Reported measurements

composition & method & electronic permittivity \\
\hline
AlN (film, real part, laser-ablated film) & experiment & 4.25 \\
AlP & experiment & 7.56 \\
GaAs (6.9e+17 carriers per cm³, n-type, lattice part from fit of index against wavelength, 2-22 um) & experiment & 11.06 \\
GaAs (F-43m, zincblende, 300 K) & experiment & 10.89 \\
GaP (cubic) & experiment & 9.11 \\
Mg2Si (Fm-3m) & experiment & 13.3 \\
Se (amorphous, 298 K) & experiment & 6.6 \\
BN (polycrystal, cubic, hot-pressed compact of crystallites, 298 K) & experiment & 4.5 \\
CdTe & experiment & 7.18 \\
MoO3 & experiment & 5.7 \\
NaCl (halite, optical frequencies) & experiment & 2.39 \\
HgS (P3221, α, along c) & experiment & 7.9 \\
SrCl2 (Fm-3m, fluorite, 80 K) & experiment & 2.7 \\
Ge (low-frequency limit of interband (electronic) response) & experiment & 16.4 \\
Se (gray (trigonal), high frequency, along c) & experiment & 11.6 \\
Sn (α, 300 K) & experiment & 24 \\